As measured, NH4Br (CsCl type, 298 K) is found to have a formation enthalpy of -64.7 kcal/mol.
CoP (298 K) was studied experimentally, and its formation enthalpy equals -35 kcal/mol.